Laboratory data

## ZnFeF5(H2O)7 (Fe3+ in FeF5(OH2) octahedra, relative to metallic iron at RT, for Fe, 297 K)
Measured results
isomer shift: 0.406 mm/s

## SmCo2Fe2B (2c site, relative to RhFe, for Fe, 298 K)
Measured results
isomer shift: -0.204 mm/s

## FeTe (β, against 125I/Cu, for Te, 82 K)
Measured results
isomer shift: 0.5 mm/s

## Pt0.03Fe0.97 (relative to 195Au/Pt source, for Pt)
Measured results
isomer shift: -1.9 mm/s

## SnO2 (P42/mnm, powder, rutile, relative to CaSnO3 at 300 K, for Sn, 76 K)
Measured results
isomer shift: 0.024 mm/s

## Sb2Se3 (relative to 121Sb in BaSnO3, for Sb, 80 K)
Measured results
isomer shift: -14.6 mm/s

## Sm1.133Fe4B4 (relative to α-Fe, for Fe, 300 K)
Measured results
isomer shift: 0.023 mm/s

## KOsO3N (189Os 36.2 keV transition, relative to 189Ir metal source, for Os)
Measured results
isomer shift: -3.3 mm/s

## Sr2FeMoO6 (polycrystal, tetragonal double perovskite, against metallic iron; Fe on ordered site, partly disordered, annealed 1100 C, for Fe, 10 K)
Measured results
isomer shift: 0.71 mm/s

## Mg0.5Mn0.5Fe2O4 (against Co57 in Pt source; second of two spectra, for Fe, 293 K)
Measured results
isomer shift: 0.04 mm/s

## Na2Fe(CN)5(NH3)(H2O) (relative to sodium nitroprusside, for Fe, 298 K)
Measured results
isomer shift: 0.12 mm/s

## Gd2FeNbO7 (powder, distorted pyrochlore, relative to alpha-Fe; inner doublet, one of three Fe sites, for Fe, 298 K)
Measured results
isomer shift: 0.39 mm/s

## SnBr2 (relative to alpha-Sn, for Sn)
Measured results
isomer shift: 2.1 mm/s

## Li3.59Ti2.83Fe0.13O7 (Pnma, ramsdellite, vs alpha-Fe; octahedral Fe(II), 20% subspectrum; electrochemically lithiated, for Fe)
Measured results
isomer shift: 0.96 mm/s

## KIO4 (127I, relative to ZnTe, for I)
Measured results
isomer shift: 0.85 mm/s

## SnCl4 (relative to beta-Sn, for Sn)
Measured results
isomer shift: -2 mm/s

## AlFeF5(H2O)2 (Fe2+ site, relative to metallic iron at RT, for Fe, 80 K)
Measured results
isomer shift: 1.47 mm/s

## CoAl0.1Fe1.9O4 (Fd-3m, spinel, relative to metallic iron, octahedral B site, for Fe, 298 K)
Measured results
isomer shift: 0.37 mm/s

## FeS2 (Pa-3, polycrystal, pyrite, relative to alpha-Fe at room temperature; natural mineral, for Fe)
Measured results
isomer shift: 0.32 mm/s

## Mn (against 310 stainless steel; dilute Fe solute in host, for Fe, 298 K)
Measured results
isomer shift: -0.08 mm/s

## FeS2 (Pa-3, powder, pyrite, relative to alpha-Fe; natural pyrite in hot spring sediment, for Fe, 293 K)
Measured results
isomer shift: 0.3 mm/s

## Sn (white, relative to grey Sn, for Sn)
Measured results
isomer shift: 0.55 mm/s

## Si (relative to SnO2 source; substitutional Sn impurity, for Sn)
Measured results
isomer shift: 1.85 mm/s

## Fe3O4 (Fd-3m, magnetite, relative to Fe metal; tetrahedral site, for Fe, 300 K)
Measured results
isomer shift: 0.27 mm/s

## Au (against Pt source, for Au, 4.2 K)
Measured results
isomer shift: -1.13 mm/s

## (Y0.70Ca0.30)Sr2Cu2.78Fe0.01(PO4)0.21O6.16 (Pmmm, polycrystal, vs metallic Fe at RT; species A, fourfold planar Cu(1) site, for Fe, 298 K)
Measured results
isomer shift: 0.111 mm/s

## UO2 (relative to NpAl2; 237Np in UO2 host, for Np)
Measured results
isomer shift: -5.17 mm/s

## Rb2TeBr6 (against 125I/Cu, for Te, 80 K)
Measured results
isomer shift: 1.72 mm/s

## Fe2.49Mg0.27O4 (powder, maghemite, relative to alpha-Fe, tetrahedral A site, for Fe, 20 K)
Measured results
isomer shift: 0.412 mm/s

## YCo12B6 (relative to alpha-Fe foil, 18h site, h3 subspectrum, 0.5 wt% 57Fe, low temperature, for Fe)
Measured results
isomer shift: 0.21 mm/s

## Y1.5Gd1.5Al0.6Cr0.6Fe3.8O12 (Ia-3d, powder, garnet, against α-Fe at room temperature; tetrahedral (d) site, for Fe, 298 K)
Measured results
isomer shift: 0.17 mm/s

## Yb3Ga5O12 (relative to YbSO4, 84 keV transition, for Yb)
Measured results
isomer shift: 0.63 mm/s